Reported measurements

[measured] HgTe (F-43m, zincblende): gap (negative if inverted) = -0.3 eV
[measured] HgTe (Γ6-Γ8 interaction gap, Γ6 below Γ8, 4.2 K): gap (negative if inverted) = -0.3 eV